Values from experiment

Q: What Curie-Weiss temperature has been measured for HoIn3 (Pm-3m, AuCu3 type)?
A: -18 K.

Task: give the experimental result for CeHg4 (bcc).
Answer: Curie-Weiss temperature -55 K

Q: What Curie-Weiss temperature has been measured for VCl3 (hexagonal)?
A: -30 K.

Task: give the experimental result for NdRu4Sb12 (Im-3, filled skutterudite).
Answer: Curie-Weiss temperature -28 K

Q: What Curie-Weiss temperature has been measured for PrAlO3 (powder, Curie-Weiss fit below 325 K)?
A: -53 K.

Q: What Curie-Weiss temperature has been measured for La0.8Mg0.2MnO3 (fit to high-temperature paramagnetic data)?
A: 150 K.

Q: What Curie-Weiss temperature has been measured for MnTeO3 (orthorhombic high-pressure form, MnSeO3 type)?
A: -130 K.

Task: give the experimental result for CeCd3 (Fm-3m, BiLi3 type).
Answer: Curie-Weiss temperature -29 K

Q: What Curie-Weiss temperature has been measured for MnTe2 (Pa-3, cubic)?
A: -528 K.

Task: give the experimental result for Mn2.1Mg0.3Al0.6O4 (I41/amd, tetragonal spinel, from susceptibility at 80-340 K).
Answer: Curie-Weiss temperature -313 K

Q: What Curie-Weiss temperature has been measured for DyNiGe2 (Cmcm, CeNiSi2 type)?
A: -12 K.

Q: What Curie-Weiss temperature has been measured for BiMn2O5 (orthorhombic)?
A: -236 K.

Q: What Curie-Weiss temperature has been measured for CuCr2Se4?
A: 448 K.

Q: What Curie-Weiss temperature has been measured for Dy (hexagonal, in the basal plane)?
A: 169 K.

Q: What Curie-Weiss temperature has been measured for NaCoF3?
A: -207 K.

Q: What Curie-Weiss temperature has been measured for Sm2S3 (I-43d, Th3P4 type, from low-temperature data below about 4 K)?
A: -2 K.

Task: give the experimental result for TmSe0.32Te0.68.
Answer: Curie-Weiss temperature -2 K

Q: What Curie-Weiss temperature has been measured for UN (modified Curie-Weiss fit with temperature-independent term, data to 1000 K)?
A: -160 K.

Q: What Curie-Weiss temperature has been measured for Cd0.4Mn2.6O4?
A: -550 K.

Task: give the experimental result for Ce2NiB9.7 (Pbam, fit above 250 K).
Answer: Curie-Weiss temperature -111 K

Q: What Curie-Weiss temperature has been measured for YbPd2Si2 (from fit above 120 K)?
A: -70 K.

Q: What Curie-Weiss temperature has been measured for Sc2FeRu3Rh2B2 (approximate)?
A: -90 K.

Q: What Curie-Weiss temperature has been measured for Au0.9909Fe0.0091 (quenched spin-glass alloy, Curie-Weiss fit just above T0)?
A: -2 K.

Q: What Curie-Weiss temperature has been measured for Ti0.278Fe0.242Al0.480?
A: -6 K.

Task: give the experimental result for Na2MgFeF7.
Answer: Curie-Weiss temperature -2.1 K

Task: give the experimental result for EuCd2Sb2 (powder).
Answer: Curie-Weiss temperature 5.4 K

Q: What Curie-Weiss temperature has been measured for Cu0.986Mn0.014?
A: 7 K.

Task: give the experimental result for NiCl2 (R-3m, trigonal).
Answer: Curie-Weiss temperature 67 K

Task: give the experimental result for UOS (P4/nmm, PbFCl type, Curie-Weiss fit above 450 K transition).
Answer: Curie-Weiss temperature -108 K

Q: What Curie-Weiss temperature has been measured for FeCl2(H2O)4?
A: -2 K.

Q: What Curie-Weiss temperature has been measured for UGa2 (hexagonal, fit with temperature-independent susceptibility term, along c)?
A: -64 K.

Task: give the experimental result for UCu3Cr2Al7 (polycrystal, modified Curie-Weiss fit).
Answer: Curie-Weiss temperature -84 K